| composition | Néel temperature [K], measured |
|---|---|
| MnF3 (monoclinic) | 43 |